{"formula": "GeTe (polycrystal, 7.8e+20 carriers per cm³, rhombohedral, lattice part, 298 K)", "source": "measured", "thermal conductivity [W/(m K)]": 3.37}
{"formula": "Cu0.706Zn0.294 (400 K)", "source": "measured", "thermal conductivity [W/(m K)]": 137}
{"formula": "Hf (600 K)", "source": "measured", "thermal conductivity [W/(m K)]": 21}
{"formula": "Cr2AlC (211 MAX phase, 298 K)", "source": "measured", "thermal conductivity [W/(m K)]": 15.2}